Reported measurements

| compound | diffusion coefficient [cm²/s], measured |
|---|---|
| La0.80Sr0.20CoO3 (perovskite, tracer D*, pO2 1 atm, for O, 1273 K) | 9.01e-08 |
| Si (isoconcentration diffusion, uniform As doping about 2.6e20 cm-3, for As, 1221 K) | 2.2e-14 |
| Ag (for O, 1033 K) | 1.5e-05 |
| Pb (below 1 at% In, for In, 573 K) | 1.1e-09 |